Measured properties

In0.52Al0.48As by measurement -> band gap 1.53 eV
CaSb2O6 (layered structure) by measurement -> band gap 3.6 eV